Experimental results

Task: give the experimental result for GaAs (intrinsic, lattice mobility, 300 K).
Answer: electron mobility 8500 cm²/(V s)

Q: What electron mobility has been measured for InAs (pure material, 300 K)?
A: 33000 cm²/(V s).

Task: give the experimental result for ZnO (film, 2.6e+18 carriers per cm³, n-type, epitaxial on sapphire, deposited at 750 C, in the basal plane, Hall, 300 K).
Answer: electron mobility 28.8 cm²/(V s)

Q: What electron mobility has been measured for SiC (P63mc, 8e+17 carriers per cm³, 6H, n-type, sublimation-grown bulk)?
A: 140 cm²/(V s).

Q: What electron mobility has been measured for GaN (wurtzite, n-type, free-standing HVPE template, in the basal plane, Hall, 273 K)?
A: 1425 cm²/(V s).

Task: give the experimental result for GaN (film, 8.5e+17 carriers per cm³, n-type, Si-doped, on c-plane sapphire, Hall, 298 K).
Answer: electron mobility 358 cm²/(V s)

Q: What electron mobility has been measured for MnO (Hall, 1216 K)?
A: 10 cm²/(V s).

Task: give the experimental result for ZnO (P63mc, film, wurtzite, largest value, sputtered film).
Answer: electron mobility 40 cm²/(V s)

Q: What electron mobility has been measured for CdTe (n-type, In- or Ga-doped, approximate, Hall, 298 K)?
A: 800 cm²/(V s).

Q: What electron mobility has been measured for TiO2 (n-type, lightly Nb-doped, 298 K)?
A: 0.1 cm²/(V s).

Q: What electron mobility has been measured for ZnO (2e+18 carriers per cm³, hexagonal, hydrothermal, n-type, in the basal plane, Hall)?
A: 74 cm²/(V s).

Task: give the experimental result for Bi2(Te0.88Se0.12)3 (film, n-type, MBE-grown, approximate, in the basal plane).
Answer: electron mobility 80 cm²/(V s)